Experimental results

[experimental] NaNO2: ferroelectric Curie temperature = 163 °C
[experimental] BaTiO3 (ceramic, commercial piezoceramic grade, possibly modified): ferroelectric Curie temperature = 115 °C
[experimental] K0.5Bi0.5TiO3 (ceramic, perovskite, relaxor, permittivity maximum at 100 kHz, 94% dense): ferroelectric Curie temperature = 374 °C
[experimental] LiNbO3 (congruent composition, undoped): ferroelectric Curie temperature = 1140 °C
[experimental] CsH2PO4: ferroelectric Curie temperature = -120 °C
[experimental] Pb(Mg0.2367Nb0.4733Ti0.29)O3 (Mn-doped): ferroelectric Curie temperature = 135 °C
[experimental] Ba0.98Ca0.02Ti0.96Sn0.04O3 (ceramic, [001]-textured ceramic): ferroelectric Curie temperature = 90 °C
[experimental] BaZr0.15Ti0.85O3 (ceramic, permittivity maximum Tm, at 1 kHz): ferroelectric Curie temperature = 67 °C
[experimental] SrBi4Ti4O15: ferroelectric Curie temperature = 510 °C
[experimental] Pb(Zr0.7Ti0.3)O3 (ceramic): ferroelectric Curie temperature = 300 °C
[experimental] Sr5LaTi3Nb7O30 (tungsten-bronze type, ferroelectricity marked uncertain): ferroelectric Curie temperature = -7 °C
[experimental] SbSI (approximate): ferroelectric Curie temperature = 20 °C
[experimental] BaTiO3 (bulk): ferroelectric Curie temperature = 130 °C
[experimental] Gd2Mo3O12 (Pba2, orthorhombic β0): ferroelectric Curie temperature = 159 °C
[experimental] BaZr0.08Ti0.92O3 (cubic-tetragonal transition, at 1 kHz): ferroelectric Curie temperature = 102 °C
[experimental] Pb(Zr0.3478Ti0.3922Ni0.052Zn0.0347Nb0.1733)O3 (ceramic, perovskite, 1.66 um grains, 95% dense, diffuse transition): ferroelectric Curie temperature = 270 °C